Measured properties

compound	melting point (experimental) [°C]
CdCl2	570
K3HfF7	915